compound	isomer shift (measured) [mm/s]
LiFeCo3TeO8 (orthorhombic spinel-derived, tetrahedral A site, against 57Co in Rh, for Fe, 298 K)	0.14
Fe3O4 (Fd-3m, magnetite, relative to iron metal; larger-field sextet of two, for Fe, 297 K)	0.26
Fe2O3 (α, 57Fe, against alpha-Fe at 300 K, for Fe)	0.36
Y3Fe5O12 (Ia-3d, garnet, d site, against Fe57 in stainless steel source, for Fe, 300 K)	0.35
Fe3O4 (powder, magnetite, against alpha-Fe at room temperature, tetrahedral A site, natural magnetite in granite, for Fe, 298 K)	0.28
FeSiF6(H2O)6 (relative to iron metal at room temperature, for Fe, 77 K)	1.4
CaSnSiO5 (malayite, against SnO2; octahedral Sn4+, for Sn, 298 K)	-0.07
Fe0.727Al0.273 (disordered bcc, mean, relative to alpha-Fe, disordered alloy, for Fe)	0.11
GdCl3(H2O)6 (155Gd 86.52 keV, against 155Gd in EuF2 source at 4.2 K, for Gd, 4.2 K)	0.38
NpO2 (237Np, relative to NpAl2, for Np)	-6.3
MnFeF5(H2O)2 (Fe3+ site, relative to metallic iron at RT, for Fe, 295 K)	0.48
Ba0.4La0.6CoO3 (relative to Fe; high-spin Fe3+ line, 57Co-doped sample as source, for Fe, 300 K)	0.53
Fe2GeS4 (olivine, relative to stainless steel, octahedral Fe2+, includes second-order Doppler shift, for Fe)	0.98
SnO (tetragonal, relative to SnO2, for Sn)	2.8
Ca1.1Ti0.8Fe0.1O3 (perovskite, centre shift vs Fe, octahedral Fe3+, for Fe, 298 K)	0.35
Mg0.44Fe0.20Ca0.36SiO3 (augite, against metallic iron, Fe2+ at M2 site, natural sample, for Fe, 77 K)	1.3
Fe9O3(Si6O17)(OH)5 (P21/c, deerite, vs alpha-Fe; Fe3+ doublet with splitting 0.51; natural sample, minor Mg, Al, for Fe, 77 K)	0.6
Pt (relative to 195Au/Pt source, for Pt)	0.06
Fe6(OH)12CO3 (green rust one, GR1(CO3), relative to alpha-Fe; Fe(II) site D2; interlayer water omitted from formula, for Fe, 78 K)	1.3
Li2.99Ti2.83Fe0.13O7 (Pnma, ramsdellite, vs alpha-Fe; octahedral Fe(II), 74% subspectrum; electrochemically lithiated, for Fe)	1
Fe2O3 (powder, haematite, against alpha-Fe; minority phase in mixture, for Fe, 295 K)	0.36
HoIr2 (against V(Os) source, for Ir)	0.89
YbCr4Al8 (against TmAl2, 170Yb, for Yb, 4.1 K)	-0.2
Fe2Ti2O7 (film, relative to alpha-Fe, for Fe)	0.46
Ba0.2La0.8CoO3 (relative to Fe metal; high-energy line, high-spin trivalent site, for Fe, 407 K)	0.39
K4Fe(CN)6(H2O)3 (57Fe, against alpha-Fe at 300 K, for Fe)	-0.042
SnS2 (relative to SnO2, for Sn)	1.2
Fe4(Fe(CN)6)3 (Prussian Blue, relative to iron metal; Fe(III) site, N and water coordinated; hydrated, for Fe, 298 K)	0.46
Fe9O3(Si6O17)(OH)5 (P21/c, deerite, vs alpha-Fe; Fe2+-Fe3+ electron exchange doublet; natural sample, minor Mg, Al, for Fe, 375 K)	0.63
S (amorphous, dilute 129I probe from Te parent, relative to Na129I, for I)	1.3
Cs4Sb2Cl12 (Sb(III) site, relative to BaSnO3, for Sb, 120 K)	-19
SmCo3FeB (2c site, relative to RhFe, for Fe, 298 K)	-0.22